Measured properties

composition	cohesive energy (experimental) [kcal/mol]
Cs (heat of sublimation at 25 C, 298 K)	19
Cs2O (CdI2 type)	173
CsCl	153
Rb (heat of sublimation, 298 K)	20